Reported measurements

Experiments find that NH4ClO2 (P-421m, tetragonal, for Cl-O, 238 K) has a bond length of 1.57 Å.
Experiments find that RhSb (Pnma, MnP type, shortest, for Rh-Sb) has a bond length of 2.589 Å.
Experiments find that CaMgSiO4 (olivine, shortest, M(1)-O(2), for Mg-O) has a bond length of 2.091 Å.
Experiment gives NaI (Fm-3m, rocksalt, for Na-I, 293 K) a bond length of 3.237 Å.
Experiment gives PdAs2 (for Pd-As) a bond length of 2.49 Å.
Experiments find that Eu3O4 (Pnma, CaFe2O4 type, shortest bond, Eu(1)-O(3), trivalent Eu site, for Eu-O) has a bond length of 2.236 Å.
Experiments find that KCr3O8 (C2/m, Cr(III)-O octahedral, average, for Cr-O) has a bond length of 1.97 Å.
Experiment gives BaSnO3 (Pm-3m, perovskite, for Sn-O) a bond length of 2.05 Å.
Experiment gives K2CuCl4(H2O)2 (P42/mnm, for Cu-Cl) a bond length of 2.285 Å.
Experiments find that FeAl2O4 (Fd-3m, spinel, tetrahedral site, for Fe-O) has a bond length of 1.954 Å.
Experiment gives CsCuCl3 (low-temperature, distorted CsNiCl3 type, shortest 2 of 6 bonds, for Cu-Cl) a bond length of 2.28 Å.
Experiments find that CrSb2 (Pnnm, powder, marcasite, for Cr-Sb, 298 K) has a bond length of 2.69 Å.
Experiment gives ThB4 (P4/mbm, ThB4 type, for B-B) a bond length of 1.74 Å.
Experiments find that NH4HSO4 (P21/c, I, monoclinic, S(2)-O(8), for S-O) has a bond length of 1.455 Å.
Experiment gives TlI (Pm-3m, CsCl type, for Tl-I) a bond length of 3.65 Å.
Experiments find that K2ZrF6 (shortest terminal Zr-F, for Zr-F) has a bond length of 2.12 Å.
Experiment gives Yb3Ga5O12 (Ia-3d, garnet, dodecahedral site, shorter of two distances, for Yb-O) a bond length of 2.302 Å.
Experiments find that PtP2 (pyrite type, for Pt-P, 298 K) has a bond length of 2.386 Å.
Experiment gives AlN (P63mc, wurtzite, shorter of two bond lengths, for Al-N) a bond length of 1.885 Å.
Experiment gives BaS4O6(H2O)2 (other terminal S-SO3 bond, for S-S) a bond length of 2.13 Å.
Experiments find that Mn3GaC (polycrystal, cubic antiperovskite, antiferromagnetic state, for Mn-C, 80 K) has a bond length of 1.943 Å.
Experiments find that Al2O3 (R-3c, corundum, shorter of two octahedral distances, for Al-O) has a bond length of 1.856 Å.
Experiment gives Ni(OH)2 (for O-H) a bond length of 0.943 Å.
Experiment gives Na2Al2Si3O10(H2O)2 (natrolite, mean over T1 tetrahedron, for Si-O) a bond length of 1.621 Å.
Experiments find that Al (fcc, for Al-Al, 298 K) has a bond length of 2.86 Å.
Experiments find that S (R-3, rhombohedral S6 (cyclo-S6), for S-S, 300 K) has a bond length of 2.057 Å.
Experiment gives OsP2 (loellingite, for P-P, 298 K) a bond length of 2.248 Å.
Experiments find that LiAlSiO4 (β-eucryptite, average apparent distance, for Li-O, 803 K) has a bond length of 2.063 Å.
Experiments find that CoO (Fm-3m, rock-salt, for Co-O) has a bond length of 2.13 Å.
Experiments find that HNO3 (P21/c, average, N to O without H, for N-O) has a bond length of 1.24 Å.
Experiment gives HgNH2Br (cubic, for Hg-N) a bond length of 2.17 Å.
Experiment gives Ti (to 6 neighbours in adjacent layers, for Ti-Ti, 298 K) a bond length of 2.896 Å.